Experimental results

- FePSe3: Néel temperature (lab-measured) 106 K
- UCuSn: Néel temperature (lab-measured) 60 K
- MnSO4 (α): Néel temperature (lab-measured) 11.5 K
- PtMn (face-centred tetragonal): Néel temperature (lab-measured) 975 K
- NdSe (Fm-3m, cubic): Néel temperature (lab-measured) 14 K
- Pd2MnIn (L2_1/B2, slow-cooled): Néel temperature (lab-measured) 142 K
- Er3Ga5O12 (Ia-3d, garnet): Néel temperature (lab-measured) 0.79 K
- BiFeO3 (perovskite, G-type, incommensurate cycloidal): Néel temperature (lab-measured) 640 K
- Er3Cu4Si4 (Immm, powder, Gd3Cu4Ge4 type, Er(2d) sublattice): Néel temperature (lab-measured) 14 K
- UC0.075N0.925 (Fm-3m, NaCl type): Néel temperature (lab-measured) 36 K
- SeNiO3 (Pnma, powder, perovskite): Néel temperature (lab-measured) 104 K
- UAgCu4 (F-43m, AuBe5 type): Néel temperature (lab-measured) 18 K
- Yb2Cu2O5 (powder, upper magnetic transition, Yb and Cu order together): Néel temperature (lab-measured) 15 K
- PbCuSO4(OH)2 (P21/m, linarite): Néel temperature (lab-measured) 2.8 K
- BaMnF4 (approximate value): Néel temperature (lab-measured) 25 K
- NpBe13: Néel temperature (lab-measured) 3.4 K
- MnS (f.c.c., weighted mean of several measurement methods): Néel temperature (lab-measured) 165 K
- SmRu4P12 (Im-3, filled skutterudite): Néel temperature (lab-measured) 16.5 K
- EuTe (Fm-3m, rock salt, undoped, insulating): Néel temperature (lab-measured) 9.6 K
- Nd0.75Bi0.25MnO3 (Pnma, polycrystal, orthorhombic perovskite): Néel temperature (lab-measured) 77 K
- Ce1.2Mo6S8 (ceramic, Chevrel phase, approximate): Néel temperature (lab-measured) 2 K
- FeF3 (rhombohedral (r-FeF3)): Néel temperature (lab-measured) 362 K
- LaFeAsO (Cmme, polycrystal, orthorhombic, Fe sublattice, spin-density wave): Néel temperature (lab-measured) 137 K
- FeOCl (polycrystal): Néel temperature (lab-measured) 92 K